Laboratory data

By experiment, one obtains for PbS2O3 a unit cell of a = 7.18 Å, b = 6.92 Å, c = 16.116 Å. By experiment, one obtains for NaClO4 (anhydrite type) a unit cell of a = 7.085 Å, b = 6.526 Å, c = 7.048 Å.